Experimental results

- Nb3Cl5O2 (Pnnm, Nb1-Nb2 within cluster, O-bridged edge, for Nb-Nb, 295 K): bond length (measured) 2.7 Å
- Pr (β, fcc, for Pr-Pr): bond length (measured) 3.6 Å